Measured properties

compound	unit cell (experimental)
MnOOH (α, groutite)	a = 4.58 Å, b = 10.76 Å, c = 2.89 Å
BaSm0.5Nb0.5O3 (Fm-3m, (NH4)3FeF6 type)	a = 8.518 Å
Co0.1Mg0.9Al2O4 (Fd-3m, spinel)	a = 8.087 Å
SiAs	b = 3.71 Å
Ca7.8Na2.9Al18.3Si77.5O192(H2O)70 (boggsite)	a = 20.236 Å, b = 23.798 Å, c = 12.798 Å
Fe17Gd2 (R-3m, Th2Zn17 type)	a = 8.54 Å, c = 12.42 Å
LiFe0.90Mn0.10SO4F (monoclinic)	a = 13.052 Å, b = 6.396 Å, c = 9.855 Å
NiTi (R phase, hexagonal cell)	a = 7.38 Å
PbTe (cubic)	a = 6.5 Å
Pu2Se3 (I-43d, γ, cubic, Th3P4 type)	a = 8.8 Å
N3P3Cl2Br4	a = 14.29 Å, b = 13.33 Å, c = 6.48 Å
Ta2N (hexagonal L'3)	a = 3.048 Å, c = 4.917 Å
Cu3Au (Pm-3m, ordered cubic)	a = 3.74 Å
KH2AsO4 (298 K)	c = 7.16 Å
RbB2P2O8(OH) (monoclinic)	a = 6.762 Å, b = 12.173 Å, c = 8.85 Å
Nb3Pt (Pm-3n, polycrystal, W3O type (cP8))	a = 5.159 Å
LiBi3O4Cl2 (LiBi3O4Cl2 type)	a = 3.848 Å, c = 12.05 Å
ZrO2 (powder, monoclinic, in oxidized Zr(Cr0.4Fe0.6)2 powder, 298 K)	a = 5.145 Å, b = 5.184 Å, c = 5.314 Å
YBa2Cu4O8 (oxygen-deficient, YBa2Cu4O8-y with y 0.07-0.2)	a = 3.83 Å, b = 3.87 Å, c = 27.25 Å
Te(SeO3)O	a = 4.357 Å, b = 12.465 Å, c = 6.718 Å
Ge4Bi2Te7 (trigonal)	c = 73.13 Å
NaNH4PO3F(H2O)	a = 4.946 Å, b = 6.051 Å, c = 9.01 Å
PbSe (Fm-3m, halite, 298 K)	a = 6.124 Å
Mo0.3Nb0.7Si2 (powder, hexagonal)	a = 4.749 Å, c = 6.557 Å
CsY(SO4)2 (monoclinic, B2 setting, unique axis c)	a = 9.401 Å, b = 7.745 Å, c = 5.291 Å
BaMg2Fe16O27 (P63/mmc, W-type)	c = 32.8 Å
UIn0.2Ni4.8 (F-43m, UNi5 type)	a = 6.807 Å
Fe0.553Pt0.447 (P4/mmm, film, L1_0, epitaxial (001) film on MgO, order parameter 0.72, in-plane c-axis variants present)	a = 3.839 Å, c = 3.704 Å
Mg2Zn11 (D8c)	a = 8.55 Å
TaC0.93 (Fm-3m, B1 (NaCl type))	a = 4.447 Å
B (P4122, β-tetragonal (II- or III-tetragonal))	a = 10.12 Å, c = 14.14 Å
HgO (trigonal)	a = 3.577 Å, c = 8.681 Å